Values from experiment

composition, source, density [g/cm³]
"C (Fd-3m, diamond, synthetic)", lab-measured, 3.5
P4S3 (from lattice constants), lab-measured, 2.06
Cu (commercial-purity tough-pitch copper), lab-measured, 8.92
"FeCO3 (R-3c, siderite)", lab-measured, 3.9
"TaN (ε, hexagonal)", lab-measured, 14.3
CaSe, lab-measured, 3.8
CdTe (zinc blende), lab-measured, 5.8
"MoF6 (cubic, 278 K)", lab-measured, 2.88
"Al(H2PO4)3 (hexagonal, anhydrous)", lab-measured, 2.19
"Zr (P63/mmc, hcp, 293 K)", lab-measured, 6.57
NaCaBeSi2O6F (leucophanite), lab-measured, 3
"HfSi2 (Cmcm, ZrSi2 type)", lab-measured, 8.02
"K2SO4 (α, 293 K)", lab-measured, 2.66
CdHg(SCN)4 (calculated from X-ray cell), lab-measured, 3.25
"CsBH4 (Fm-3m, face-centred cubic)", lab-measured, 2.4
"FeO(OH) (Pnma, goethite, X-ray density)", lab-measured, 4.26
"U (γ, high-temperature phase)", lab-measured, 18.06
LiH (X-ray density), lab-measured, 0.772
V2Zr, lab-measured, 6.4
"(NH4)Al3(SO4)2(OH)6 (R-3m, ammonioalunite, calculated from X-ray cell)", lab-measured, 2.58
"Al2O3 (ceramic, 99.5% Al2O3 ceramic)", lab-measured, 3.9
"Cu2GeSe3 (monoclinic, calculated from lattice parameters)", lab-measured, 5.622
Ca3P2, lab-measured, 2.5
Tb (at STP), lab-measured, 8.25
Ag2S, lab-measured, 7.25
Mn2SiO4 (500 K), lab-measured, 4.108
Ti3Al, lab-measured, 4.216
"Cu8Bi12S22 (C2/m, hodrushite)", lab-measured, 6.35
BaSO4 (barite), lab-measured, 4.46
ZrN, lab-measured, 7.37
MgO (periclase), lab-measured, 3.5
"ZrS1.41 (Fd-3m, NaCl type superstructure, directly measured, not X-ray density)", lab-measured, 4.6